Measured properties

Experiments find that Ag2S (argentite, 298 K) has a formation enthalpy of -29 kJ/mol.

Experiment gives BaUO3 (selected value from critical review, 298.15 K) a formation enthalpy of -1690 kJ/mol.

Experiment gives UAs2 (tetragonal, 298 K) a formation enthalpy of -251 kJ/mol.

Experiment gives Ta5Si3 (298 K) a formation enthalpy of -300 kJ/mol.

Experiments find that UAl2 (Fd-3m, C15, 298 K) has a formation enthalpy of -92 kJ/mol.

Experiment gives BeS (298 K) a formation enthalpy of -234 kJ/mol.

Experiments find that CuBr2(NH3)10 has a formation enthalpy of -1100 kJ/mol.

Experiment gives ZnSO4 (zinkosite, 298.15 K) a formation enthalpy of -983 kJ/mol.